{"formula": "BaSO4 (barite)", "source": "experimental", "density [g/cm³]": 4.6}
{"formula": "LiIO3 (α, hexagonal)", "source": "experimental", "density [g/cm³]": 4.5}
{"formula": "MnZrF6 (hexagonal, LiSbF6 type)", "source": "experimental", "density [g/cm³]": 3.2}
{"formula": "NH4NO3 (solid, printed as specific gravity)", "source": "experimental", "density [g/cm³]": 1.7}
{"formula": "VO(OH) (montroseite)", "source": "experimental", "density [g/cm³]": 4}
{"formula": "K2ZrO3 (Pnma, X-ray density)", "source": "experimental", "density [g/cm³]": 3.3}
{"formula": "Na4Fe2(SO4)4(OH)2(H2O)3 (metasideronatrite)", "source": "experimental", "density [g/cm³]": 2.7}
{"formula": "Ni2FeAs2 (oregonite, X-ray density)", "source": "experimental", "density [g/cm³]": 6.9}
{"formula": "As4S4 (monoclinic, 298 K)", "source": "experimental", "density [g/cm³]": 3.5}
{"formula": "Pu2O3 (cubic, theoretical density)", "source": "experimental", "density [g/cm³]": 10}
{"formula": "UB4 (P4/mbm, D1e, directly measured)", "source": "experimental", "density [g/cm³]": 9.3}
{"formula": "Ta (99.5% purity)", "source": "experimental", "density [g/cm³]": 17}
{"formula": "TlBr (cubic, 290.3 K)", "source": "experimental", "density [g/cm³]": 7.6}
{"formula": "CoAl3.25", "source": "experimental", "density [g/cm³]": 4}
{"formula": "Kr (solid, at triple point, 115.95 K)", "source": "experimental", "density [g/cm³]": 2.8}
{"formula": "HFe3Al2(PO4)4F(H2O)18 (mcauslanite, measured specific gravity)", "source": "experimental", "density [g/cm³]": 2.2}
{"formula": "Be3Al2Si6O18 (P6/mcc, beryl, natural pale green beryl, minor Fe, Mg, Na and water)", "source": "experimental", "density [g/cm³]": 2.7}
{"formula": "CrB (orthorhombic (ξ))", "source": "experimental", "density [g/cm³]": 6}
{"formula": "Na2B4O7 (glassy solid)", "source": "experimental", "density [g/cm³]": 2.4}
{"formula": "Na9K3Fe(SO4)6(OH)3(H2O)9 (clinoungemachite)", "source": "experimental", "density [g/cm³]": 2.3}
{"formula": "Sm", "source": "experimental", "density [g/cm³]": 7.5}
{"formula": "UO2 (approximate value, 0.01 wt% Fe impurity)", "source": "experimental", "density [g/cm³]": 11}
{"formula": "Cu2GeS3 (high-temperature phase)", "source": "experimental", "density [g/cm³]": 4.5}
{"formula": "Nd", "source": "experimental", "density [g/cm³]": 7}